Laboratory data

## YbBiPt (F-43m, half-Heusler, averaged ordered moment, below 0.4 K, for Yb)
Lab-measured results
ordered moment: 0.8 μB

## CoPd3 (for Co)
Lab-measured results
ordered moment: 1.92 μB

## URu2Si2 (tetragonal, approximate, for U, along c)
Lab-measured results
ordered moment: 0.04 μB

## MnWO4 (for Mn)
Lab-measured results
ordered moment: 4.42 μB

## Ba2NiF6 (I4/mmm, tetragonal, for Ni, 4.2 K)
Lab-measured results
ordered moment: 1.9 μB

## FeCl2 (CdCl2 type, for Fe)
Lab-measured results
ordered moment: 4.5 μB

## TiFe0.55Co0.45 (average on the (Fe,Co) sublattice, for Fe,Co)
Lab-measured results
ordered moment: 0.15 μB

## TbMn2Ge2 (for Tb)
Lab-measured results
ordered moment: 8 μB

## Y2Fe12.13Si1.87B (P42/mnm, 4e site, for Fe, 8 K)
Lab-measured results
ordered moment: 1.9 μB

## MnCoSi (Pnma, TiNiSi type, for Co)
Lab-measured results
ordered moment: 0.9 μB

## CsVCl3 (P63/mmc, CsNiCl3 type, extrapolated to 0 K, for V)
Lab-measured results
ordered moment: 1.9 μB

## Ce0.8La0.2Ru2Si2 (I4/mmm, ThCr2Si2 type, incommensurate order, for Ce)
Lab-measured results
ordered moment: 1.2 μB